Laboratory data

formula, source, formation enthalpy [kJ/mol]
PaCl5 (298 K), experimental, -1143
ZrH1.92, experimental, -162.7
Fe0.95O (298 K), experimental, -265.7
"SrCO3 (Pnma, strontianite, 298.15 K)", experimental, -1216
Cd3N2 (298 K), experimental, 162
PuF6, experimental, -1803
Hf2Si, experimental, -188.3
Sm2Zr2O7 (298 K), experimental, -4130
WOF4 (298 K), experimental, -1407
Cr2N (298 K), experimental, -105.4
KIO3 (298 K), experimental, -508
"FeS2 (pyrite, 298 K)", experimental, -171.54
SnCl2 (298 K), experimental, -350
"PbCrO4 (crocoite, 298 K)", experimental, -910.5
"TiC (Fm-3m, NaCl type, 298 K)", experimental, -184
Mg2TiO4 (298 K), experimental, -2164
Na2SiO3 (298 K), experimental, -1518.8
"Fe3C (α, 298 K)", experimental, 22.594
"V2C (β, hexagonal, 298 K)", experimental, -147.4
"SiO2 (coesite, 298 K)", experimental, -905.59
CuCl2 (298 K), experimental, -205.85
Dy2(WO4)3 (298 K), experimental, -4636
Pt(OH)2 (298 K), experimental, -364.8
"H3PO4 (P21/c, 298 K)", experimental, -1281